Measured properties

According to lab measurements, Si (donor, bond-center site, thermal activation energy, for H) has a defect level below the conduction band of 0.16 eV. According to lab measurements, Si (acceptor (-/0), negative-U, n-type, for interstitial boron) has a defect level below the conduction band of 0.45 eV. According to lab measurements, Ge (donor, second ionization level (E2), for Te) has a defect level below the conduction band of 0.3 eV. In the laboratory, Ge (double acceptor, A2- state, for Co) shows a defect level below the conduction band of 0.31 eV. In the laboratory, Si (E-center, for vacancy-phosphorus complex) shows a defect level below the conduction band of 0.44 eV. According to lab measurements, GaN (film, n-type, dislocation-related, for threading dislocation) has a defect level below the conduction band of 1.3 eV. In the laboratory, CaF2 (divalent rare-earth ion, photoionization threshold, for Dy, 300 K) shows a defect level below the conduction band of 1.76 eV. According to lab measurements, Ge (donor ionisation energy, for As) has a defect level below the conduction band of 0.014 eV. In the laboratory, C (Fd-3m, diamond, donor, substitutional, for N) shows a defect level below the conduction band of 1.7 eV. According to lab measurements, SiC (P63mc, 6H, double acceptor, n-type, irradiated, for divacancy) has a defect level below the conduction band of 1.1 eV. In the laboratory, C (Fd-3m, diamond, donor, for nearest-neighbour substitutional N pair (A-aggregate)) shows a defect level below the conduction band of 4 eV. In the laboratory, SiC (R3m, 21R, donor, thermal ionization energy at nitrogen concentration about 3e18 cm-3, for N) shows a defect level below the conduction band of 0.04 eV. According to lab measurements, Si (ion-implanted impurity, for Mn) has a defect level below the conduction band of 0.43 eV. In the laboratory, Si (acceptor, interstitial, for Ru) shows a defect level below the conduction band of 0.14 eV. In the laboratory, Si (donor, interstitial, for Cr) shows a defect level below the conduction band of 0.23 eV. In the laboratory, NaF (thermal ionization energy of F' centre, from thermal lifetime, for F' centre (anion vacancy with two electrons)) shows a defect level below the conduction band of 1 eV. According to lab measurements, Ge (Fd-3m, diamond, donor, for Sb) has a defect level below the conduction band of 0.0096 eV. In the laboratory, CdTe (deep donor, +1/+2 transition, Cd site, for Sn, 4.2 K) shows a defect level below the conduction band of 0.85 eV. In the laboratory, SiC (15R, donor, deeper level, cubic site, for N) shows a defect level below the conduction band of 0.1 eV. In the laboratory, Si (electron trap, substitutional, for Fe) shows a defect level below the conduction band of 0.38 eV. According to lab measurements, C (diamond, donor, substitutional, optical ionization energy, type Ib, for N) has a defect level below the conduction band of 1.7 eV. In the laboratory, Si (irradiated bulk Si, for B interstitial) shows a defect level below the conduction band of 0.13 eV. According to lab measurements, Ge (second level, for Fe) has a defect level below the conduction band of 0.3 eV. In the laboratory, BaF2 (divalent rare-earth ion, photoionization threshold, for Ce, 300 K) shows a defect level below the conduction band of 1.1 eV. According to lab measurements, Y3Ga5O12 (3+ ground state, optical photoionization threshold, for Ce) has a defect level below the conduction band of 2.8 eV. In the laboratory, In0.5Al0.4Ga0.1P (film, oxygen-related deep level, approximate, nearly independent of Al content, for O) shows a defect level below the conduction band of 0.9 eV. In the laboratory, Si (acceptor, irradiated bulk Si, for vacancy-oxygen pair) shows a defect level below the conduction band of 0.17 eV. In the laboratory, ZrO2 (film, nanocrystalline film, for O vacancy, 298 K) shows a defect level below the conduction band of 1.4 eV. According to lab measurements, Si (donor, E150 level, usually assigned to interstitial Ti, for Ti) has a defect level below the conduction band of 0.28 eV. According to lab measurements, Ge (third acceptor, 2-/3-, substitutional, for Au) has a defect level below the conduction band of 0.04 eV. According to lab measurements, Si (electron trap, activation energy, for Pd) has a defect level below the conduction band of 0.22 eV. In the laboratory, Ga2O3 (film, β, E2 trap, tentatively assigned to Fe on Ga site, for Fe) shows a defect level below the conduction band of 0.8 eV.